Measured properties

formula	melting point (experimental) [K]
NbO (cubic)	2218